Ni50Nb50 (amorphous, metallic glass) | experimental | resistivity 195 μΩ cm
Tc (P63/mmc, hcp, 298 K) | experimental | resistivity 20 μΩ cm
Ru (hcp, 273 K) | experimental | resistivity 6.8 μΩ cm
Zr (78.2 K) | experimental | resistivity 6.36 μΩ cm
C (pyrolytic carbon, in the basal plane, 293 K) | experimental | resistivity 400 μΩ cm
Zr (293 K) | experimental | resistivity 44.6 μΩ cm
Ca12Al14O33 (electron-doped metallic electride C12A7:e-, maximum conductivity, 298 K) | experimental | resistivity 666.7 μΩ cm
Al0.945Mg0.055 (alloy, composition converted from wt%, 400 K) | experimental | resistivity 6.51 μΩ cm
Rh (200 K) | experimental | resistivity 2.95 μΩ cm
Pt0.848Ir0.152 (nominal composition, converted from wt%) | experimental | resistivity 28.5 μΩ cm
Au (fcc, electrical conductivity) | experimental | resistivity 2.44 μΩ cm
Na (293 K) | experimental | resistivity 4.61 μΩ cm
As (rhombohedral, 293 K) | experimental | resistivity 29 μΩ cm
Ag (773 K) | experimental | resistivity 4.7 μΩ cm
Cu (electrical-grade copper E-Cu 58, 293.15 K) | experimental | resistivity 1.724 μΩ cm
Ce (fcc, before thermal cycling, 273 K) | experimental | resistivity 81 μΩ cm